Reported measurements

[experimental] ErRh4B4 (tetragonal): unit cell = a = 5.299 Å
[experimental] Sr2ZnGe2OS6 (tetragonal): unit cell = a = 9.432 Å
[experimental] HgBa2Ca2Cu3O8 (P4/mmm, tetragonal, Tc 110 K): unit cell = a = 3.855 Å, c = 15.842 Å
[experimental] Sr2PCl (cubic): unit cell = a = 6.18 Å
[experimental] FePt (P4/mmm, polycrystal, L1_0, phase in Fe65Pt15Zr3B17 ribbon annealed at 600 C): unit cell = a = 3.854 Å, c = 3.713 Å
[experimental] Ag2H2P2O7: unit cell = a = 27.78 Å, b = 12.385 Å, c = 7.026 Å
[experimental] LiTaO3 (hexagonal): unit cell = a = 5.15 Å, c = 13.77 Å
[experimental] Gd3Fe28.4V0.6 (Nd3(Fe,Ti)29 type): unit cell = a = 10.601 Å, b = 8.514 Å, c = 9.69 Å
[experimental] RbNi2F6 (CsNi2F6 type): unit cell = a = 6.946 Å, b = 7.333 Å, c = 9.768 Å
[experimental] GdCo4B (P6/mmm, CeCo4B type, 298 K): unit cell = c = 6.879 Å
[experimental] KAlO2 (Fd-3m, cubic, C9 type): unit cell = a = 7.8 Å
[experimental] Cu2ZnSnS4 (tetragonal): unit cell = c = 10.868 Å
[experimental] OsSbSe (arsenopyrite type, 298 K): unit cell = c = 6.437 Å
[experimental] TaS2 (P-3m1, CdI2 type (C6)): unit cell = c = 5.91 Å
[experimental] LiAl11O17 (P63/mmc, β-alumina, nonstoichiometric, about 25% excess alkali oxide): unit cell = c = 22.57 Å
[experimental] Mn23C6 (complex fcc): unit cell = a = 10.585 Å
[experimental] TiSe2 (along c): unit cell = c = 6.004 Å
[experimental] TiAl3 (tetragonal): unit cell = c = 8.59 Å
[experimental] Fe3Si (BiF3 structure): unit cell = a = 5.64 Å
[experimental] CsO2 (Fm-3m, powder, cubic, impurity phase in Cs4O6 sample, 300 K): unit cell = a = 6.553 Å
[experimental] TiSe2 (hexagonal): unit cell = a = 3.53 Å
[experimental] Al7C3N3 (P63mc): unit cell = a = 3.226 Å, c = 31.7 Å
[experimental] KH3(SeO3)2: unit cell = b = 6.206 Å, c = 6.259 Å
[experimental] Y2Fe17C2.5 (P63/mmc, Th2Ni17 type, C content approximate, 298 K): unit cell = c = 8.4 Å
[experimental] BaAl2Si2O8(H2O) (cymrite): unit cell = b = 36.6 Å
[experimental] CsSeH (CsCl type): unit cell = a = 4.44 Å
[experimental] ZnMn2O4 (tetragonally distorted H1_1 (spinel)): unit cell = a = 5.75 Å, c = 9.17 Å
[experimental] CsMnCl3 (P63/mmc, CsMnCl3 II (hexagonal BaTiO3 type), high-pressure form): unit cell = a = 7.268 Å, c = 17.85 Å
[experimental] HoBa2Cu3O7 (ceramic, unirradiated): unit cell = a = 3.818 Å, b = 3.881 Å, c = 11.642 Å
[experimental] Al2(PO4)(OH)3(H2O) (senegalite, orthorhombic, different axis setting): unit cell = a = 7.675 Å, b = 9.711 Å, c = 7.635 Å
[experimental] ((UO2)8O2(OH)12)(H2O)12 (schoepite): unit cell = a = 14.337 Å, b = 16.813 Å, c = 14.731 Å
[experimental] Fe0.481Pd0.519 (P4/mmm, CuAu (L1_0) type, ordered): unit cell = a = 3.86 Å, c = 3.73 Å